Reported measurements

## Fe
Measured results
heat capacity: 27.38 J/(mol K)

## Li2O (298 K)
Measured results
heat capacity: 53.5 J/(mol K)

## Cr2O3 (298 K)
Measured results
heat capacity: 120 J/(mol K)

## FeCl3 (298 K)
Measured results
heat capacity: 94.93 J/(mol K)